Reported measurements

SrTiO3 (cubic perovskite, Γ-Γ) was studied experimentally, and its smallest direct gap equals 3.75 eV.
GaP (Γ valley, 300 K) was studied experimentally, and its smallest direct gap equals 2.78 eV.
CdO (polycrystal, degenerate n-type, lower electron concentration (1 to 4e19 cm-3), photocurrent quantum yield spectra) was studied experimentally, and its smallest direct gap equals 2.06 eV.
As measured, CdO (film, direct, extrapolation of squared absorption coefficient, optical absorption) is found to have a smallest direct gap of 2.4 eV.
CdGa2S4 (I-4, direct, optical absorption) was studied experimentally, and its smallest direct gap equals 3.44 eV.
InSe (layered, optical) was studied experimentally, and its smallest direct gap equals 1.42 eV.
SrTiO3 (cubic perovskite, Gamma-Gamma, 298 K) was studied experimentally, and its smallest direct gap equals 3.75 eV.
As measured, MnTe (P63/mmc, NiAs type, approximate) is found to have a smallest direct gap of 1.3 eV.